Table 8. Gap of some solids
Material	Eg (eV)
Y4Si3S12	2.5
RhY3	0